Values from experiment

formula & method & elastic constant C11 [GPa] \\
\hline
LiNbO3 (constant electric field) & experiment & 200 \\
Mg2Ge (Fm-3m) & experiment & 118 \\
GaAs & experiment & 118 \\
Pd (adiabatic, 0 K) & experiment & 234 \\
Cu0.9541Zn0.0459 (298 K) & experiment & 163 \\
SiC (α (hexagonal), 298 K) & experiment & 502 \\
Ti0.706V0.294 (β (bcc)) & experiment & 140 \\
SiO2 (trigonal) & experiment & 87 \\
Cu (80 K) & experiment & 175 \\
Ti0.8619Cr0.1381 (Im-3m, β (bcc), brine quenched, 298 K) & experiment & 140 \\
Fe (Im-3m, bcc, adiabatic, 300 K) & experiment & 230 \\
GaAs (77.4 K) & experiment & 122 \\
ReO3 (Pm-3m, ReO3 type, 303 K) & experiment & 570 \\
AlPO4 (berlinite, approximately constant field) & experiment & 67 \\
TlCl (cubic, 298 K) & experiment & 40 \\
Gd3Ga5O12 (garnet, 293 K) & experiment & 286 \\
Cu0.9829Ge0.0171 & experiment & 163 \\
Be3Al2(SiO3)6 (beryl, 298 K) & experiment & 280 \\
BeO (P63mc, wurtzite, 298 K) & experiment & 461 \\
Ag (Fm-3m, fcc) & experiment & 122 \\